{"formula": "Al (film, film much thicker than mean free path, Hall, 298 K)", "source": "experimental", "electron mobility [cm²/(V s)]": 8.7}
{"formula": "GaAs (n-type, doped to the 10^17 level)", "source": "experimental", "electron mobility [cm²/(V s)]": 4300}
{"formula": "Ag (from Hall constant and resistivity, Hall)", "source": "experimental", "electron mobility [cm²/(V s)]": 64}
{"formula": "InAs (F-43m, 1e+17 carriers per cm³, zincblende, approximate, doping about 1e17 cm-3, 300 K)", "source": "experimental", "electron mobility [cm²/(V s)]": 20000}
{"formula": "InN (film, 4e+17 carriers per cm³, n-type, MBE-grown on AlN buffer, Hall, 298 K)", "source": "experimental", "electron mobility [cm²/(V s)]": 2100}
{"formula": "BP (F-43m, zincblende, 300 K)", "source": "experimental", "electron mobility [cm²/(V s)]": 80}
{"formula": "Cr3Se4 (n-type, synthesised from the elements, Hall)", "source": "experimental", "electron mobility [cm²/(V s)]": 36}
{"formula": "ZnO (film, 2e+20 carriers per cm³, n-type, Li-implanted at 50 keV, annealed above 650 C, microvoids, Hall, 298 K)", "source": "experimental", "electron mobility [cm²/(V s)]": 20.2}
{"formula": "CdSe (P63mc, wurtzite)", "source": "experimental", "electron mobility [cm²/(V s)]": 800}
{"formula": "MnO2 (P42/mnm, 4.8e+19 carriers per cm³, β, rutile type, n-type from slight oxygen deficiency, Hall, 298 K)", "source": "experimental", "electron mobility [cm²/(V s)]": 0.48}
{"formula": "SnO2 (film, 9e+18 carriers per cm³, undoped, pyrolytic film)", "source": "experimental", "electron mobility [cm²/(V s)]": 10}
{"formula": "Cd0.85Mn0.15Te (film, In-doped MBE film, approximate value and composition, Hall, 200 K)", "source": "experimental", "electron mobility [cm²/(V s)]": 900}
{"formula": "SnO2 (film, 1e+20 carriers per cm³, In-doped, solution-grown, vacuum-annealed, grain-boundary limited)", "source": "experimental", "electron mobility [cm²/(V s)]": 3}
{"formula": "SnO2 (film, 1.8e+20 carriers per cm³, F-doped, 0.65% F:Sn, sprayed coating, DC electrical, 298 K)", "source": "experimental", "electron mobility [cm²/(V s)]": 25.1}
{"formula": "LiNbO3 (298 K)", "source": "experimental", "electron mobility [cm²/(V s)]": 0.8}
{"formula": "CdTe (undoped, 300 K)", "source": "experimental", "electron mobility [cm²/(V s)]": 1100}
{"formula": "CdSe (P63mc, wurtzite, 300 K)", "source": "experimental", "electron mobility [cm²/(V s)]": 600}
{"formula": "GaP (1e+15 carriers per cm³, undoped, solution-grown, usually compensated, 300 K)", "source": "experimental", "electron mobility [cm²/(V s)]": 75}
{"formula": "FeSi2 (Cmce, β, n-type, doped, polaron hopping)", "source": "experimental", "electron mobility [cm²/(V s)]": 0.26}
{"formula": "Si (amorphous, film, donor hopping, glow-discharge film, P-doped and B-compensated, donors 8.5e17 cm-3, drift, 298 K)", "source": "experimental", "electron mobility [cm²/(V s)]": 9e-05}
{"formula": "In2O3 (film, oxygen-deficient, deposited at 190 °C on glass, Hall)", "source": "experimental", "electron mobility [cm²/(V s)]": 56}
{"formula": "GaAs (doping 1e18 cm-3, drift, 300 K)", "source": "experimental", "electron mobility [cm²/(V s)]": 2400}
{"formula": "Bi2(Te0.93Se0.07)3 (4.2e+19 carriers per cm³, n-type, zone-melted, 300 K)", "source": "experimental", "electron mobility [cm²/(V s)]": 147}
{"formula": "PbSe (2.4e+18 carriers per cm³, n-type, 300 K)", "source": "experimental", "electron mobility [cm²/(V s)]": 1045}
{"formula": "ZnO (film, 7.6e+20 carriers per cm³, Ga-doped (4 wt% Ga2O3), polycrystalline, 30.5 nm thick, Hall)", "source": "experimental", "electron mobility [cm²/(V s)]": 18.5}
{"formula": "Ge (4.2e+14 carriers per cm³, n-type, 4.16 ohm cm, before heat treatment, Hall)", "source": "experimental", "electron mobility [cm²/(V s)]": 3600}
{"formula": "SiC (F-43m, cubic, zincblende, best value to date)", "source": "experimental", "electron mobility [cm²/(V s)]": 1100}
{"formula": "ZnO (film, 1.4e+21 carriers per cm³, Al-doped 2 wt%, sputtered on glass, about 100 nm thick, Hall, 4.2 K)", "source": "experimental", "electron mobility [cm²/(V s)]": 9.8}
{"formula": "InP (film, 1.3e+17 carriers per cm³, n-type epilayer grown by CBE, Hall)", "source": "experimental", "electron mobility [cm²/(V s)]": 1808}
{"formula": "GaN (film, 6.9e+16 carriers per cm³, n-type, HVPE film on sapphire, Hall, 300 K)", "source": "experimental", "electron mobility [cm²/(V s)]": 850}
{"formula": "ZnIn2S4", "source": "experimental", "electron mobility [cm²/(V s)]": 100}
{"formula": "SiC (4H, n-type, donor density 1e16 cm-3, along c)", "source": "experimental", "electron mobility [cm²/(V s)]": 800}